Experimental results

| formula | thermal conductivity [W/(m K)], lab-measured |
|---|---|
| Al2O3 (R-3c, sapphire, Ti3+-doped laser crystal, 300 K) | 27 |
| NaOH (solid phase) | 0.92 |
| SiO2 (amorphous, fused silica, 298 K) | 1.376 |
| Y3Al5O12 (Ia-3d, garnet, undoped, 298 K) | 10.1 |
| Fe (α, 298.2 K) | 80.4 |
| Al2O3 (ceramic, sample density 3.8 g/cm3, approximate, 673 K) | 13 |
| Si3N4 (ceramic, hot isostatic pressed, 293 K) | 29 |
| Te (hexagonal, along a, 300 K) | 2.1 |
| Cu3AsS4 (298 K) | 3.01 |
| Bi0.200Sb0.800 (273 K) | 9.653 |
| Bi2Te3 (film, p-type, annealed at 573 K) | 1.51 |
| Ni (99.94% purity, 273 to 373 K) | 87 |
| Nb (polycrystal, annealed, 296 K) | 53 |
| BN (ceramic, isotropic BN, 300 K) | 5 |
| Na (173 K) | 154.68 |
| LiIO3 (α, in the basal plane) | 1.27 |
| MgO (highest-purity specimen, 300 K) | 48 |
| Hf (from smoothed fit to data, 298 K) | 23.159 |
| Be (polycrystal, vacuum hot-pressed, hot extruded, 297 K) | 138 |
| PbS (lattice part, natural undoped sample, 100 K) | 5.82 |
| Nb3Sn (superconducting state, 4.2 K) | 0.04 |
| BeO (at theoretical density, 1673 K) | 16.36 |
| Ba8Ga16Ge30 (clathrate, p-type, 100 K) | 1.5 |
| TiC (373 K) | 28.5 |
| LiNbO3 (along c, 300 K) | 4.4 |
| Os (P63/mmc, hcp) | 91.67 |
| V5Si3 (293 K) | 13 |
| NiO (1273 K) | 4.48 |
| Ti (273 K) | 22.3 |
| Cu (polycrystal, computed from measured diffusivity, 373 K) | 389 |
| TiN (typical recommended value, 373 K) | 23 |
| Cu0.381Ni0.619 (composition converted from wt%, 293 K) | 22 |